compound & method & thermal conductivity [W/(m K)] \\
\hline
BN (ceramic, hexagonal, hot-pressed, 97% BN, parallel to molding pressure, 830 K) & experiment & 17 \\
TiO2 (600 K) & experiment & 5 \\
LiYb0.25Y0.75F4 (along a, 83 K) & experiment & 7.8 \\
BeO (ceramic, corrected to zero porosity, 873 K) & experiment & 47 \\
Tl (100 K) & experiment & 56 \\
SiC (F-43m, β, 300 K) & experiment & 490 \\
Y (hexagonal) & experiment & 17 \\
UO2 (ceramic, pellets, density 10.3-10.7 g/cm3, 775 K) & experiment & 5 \\